According to lab measurements, FeCr2S4 (Fd-3m, spinel, experimental density) has a density of 3.8 g/cm³.
According to lab measurements, GdCl3 (P63/m) has a density of 4.5 g/cm³.
According to lab measurements, CsPbBi3S6 (hexagonal, calculated from X-ray cell) has a density of 5.5 g/cm³.
In the laboratory, Al4(OH)8Si4O10 (nacrite) shows a density of 2.6 g/cm³.